Experimental results

Experiments find that MnPtI6(H2O)9 (trigonal, 293 K) has a density of 3.604 g/cm³.
Experiments find that NaKZrSi3O9(H2O)2 (Pna21, georgechaoite, calculated from X-ray cell) has a density of 2.689 g/cm³.
Experiments find that CuS (hexagonal, 298 K) has a density of 4.6 g/cm³.
Experiment gives NH4H2AsO4 (I-42d, tetragonal) a density of 2.311 g/cm³.
Experiment gives Fe (Im-3m, α (bcc)) a density of 7.89 g/cm³.
Experiments find that Al5(PO4)3(SO4)(OH)4(H2O)4 (kribergite, triclinic) has a density of 1.92 g/cm³.
Experiments find that PbSO4 (anglesite, approximate value) has a density of 6.3 g/cm³.
Experiment gives Ba19Cl4Ga6Si12O42S8 (orthorhombic) a density of 4.362 g/cm³.
Experiment gives P2O5 (M (rhombohedral), 300 K) a density of 2.291 g/cm³.
Experiments find that ZnS (F-43m, zincblende, natural mineral, specific gravity) has a density of 3.96 g/cm³.
Experiment gives Sr(Rh0.5Sb0.5)O3 (perovskite-type) a density of 6.434 g/cm³.
Experiments find that UN2 has a density of 11.799 g/cm³.
Experiments find that MnO (manganosite, cubic, specific gravity) has a density of 5.364 g/cm³.
Experiment gives Al2S3 (α) a density of 2.32 g/cm³.
Experiment gives CaMn3FeSi5O15 (P-1, ferrorhodonite, natural sample, slightly off ideal composition) a density of 3.71 g/cm³.
Experiments find that NH4CN (tetragonal) has a density of 1.1 g/cm³.
Experiments find that Sm (α, 293 K) has a density of 7.54 g/cm³.
Experiments find that BN (cubic, 298 K) has a density of 3.47 g/cm³.
Experiment gives Ca5H2(AsO4)4(H2O)5 (vladimirite) a density of 3.14 g/cm³.
Experiments find that KAlSi3O8 (C2/m, orthoclase) has a density of 2.6 g/cm³.
Experiments find that Ge (833 K) has a density of 5.3171 g/cm³.
Experiment gives Si3N4 (298 K) a density of 3.18 g/cm³.
Experiments find that Ca6Si2O7(OH)6 (tricalcium silicate hydrate) has a density of 2.61 g/cm³.
Experiment gives NH4HCO3 (298 K) a density of 1.573 g/cm³.
Experiment gives La0.8Ca0.2Cr0.78Co0.1Mn0.12O3 (powder, orthorhombic perovskite, X-ray density) a density of 6.25 g/cm³.
Experiment gives Ga (Cmcm, γ, at the melting point, 237.55 K) a density of 6.2 g/cm³.
Experiment gives Yb2(SO4)3 a density of 3.793 g/cm³.
Experiment gives ReB2 a density of 12.669 g/cm³.
Experiment gives Mg2Sn a density of 3.591 g/cm³.
Experiments find that Sr10(PO4)6F2 (apatite, synthetic) has a density of 4.19 g/cm³.
Experiment gives RhAsSe (pyrite-type derivative, 298 K) a density of 8.16 g/cm³.
Experiment gives Ca(IO3)2(H2O) (P21/c, brüggenite, measured specific gravity) a density of 4.24 g/cm³.